composition, source, heat of fusion [kJ/mol]
KCl, measured, 26.28
N2 (solid), measured, 0.7208
LiI, measured, 14.7
Bi, measured, 10.84
NaIO3, measured, 35.1
Si, measured, 50.21
GeH4, measured, 0.84
Al2Br6, measured, 22.68
K2O2, measured, 29.31
Se, measured, 6.2
AgCl (cubic), measured, 12.89
Sn, measured, 7.194
MoO3 (orthorhombic), measured, 48.534
Mn2SiO4 (tephroite), measured, 89
CdI2, measured, 20.71
CaAl2Si2O8 (anorthite), measured, 136